Reported measurements

Experiment gives CoSb3 (2.2e+17 carriers per cm³, skutterudite, undoped, n-type, Hall, 298 K) an electron mobility of 290 cm²/(V s). Experiment gives SiC (P63mc, 4H, bulk) an electron mobility of 720 cm²/(V s). Experiments find that SiC (P63mc, 6H, drift, 300 K) has an electron mobility of 300 cm²/(V s). Experiment gives Si (1e+16 carriers per cm³, n-type, donor doping 1e16 cm-3, 300 K) an electron mobility of 1200 cm²/(V s). Experiment gives ZnO (film, as-grown RF-sputtered film, resistivity 9.16e-4 ohm cm, Hall) an electron mobility of 13.6 cm²/(V s). Experiments find that Cd2SnO4 (film, 4e+20 carriers per cm³, n-type, DC reactively sputtered, at resistivity minimum, approximate) has an electron mobility of 35 cm²/(V s). Experiment gives InP (film, 5e+14 carriers per cm³, nominally undoped, low pressure MOCVD, Hall, 77 K) an electron mobility of 101000 cm²/(V s). Experiments find that Ba8Ga16Si30 (8.7e+20 carriers per cm³, type I clathrate, 298 K) has an electron mobility of 8.4 cm²/(V s).